Laboratory data

CaF2 (for Kr, 1213 to 1593 K) was studied experimentally, and its diffusion prefactor D0 equals 10000 cm²/s.
Ni (polycrystal, chemical diffusion, 0 at.% Sn limit, for Sn, 1223 to 1473 K) was studied experimentally, and its diffusion prefactor D0 equals 2.5 cm²/s.
GaAs (for Ag, 773 to 1423 K) was studied experimentally, and its diffusion prefactor D0 equals 0.0004 cm²/s.
As measured, Ge (for Ge, 1003 to 1189 K) is found to have a diffusion prefactor D0 of 10.8 cm²/s.